Reported measurements

Experiments find that Mg1.8Fe0.2SiO4 (olivine, 700 K) has an elastic constant C12 of 65 GPa.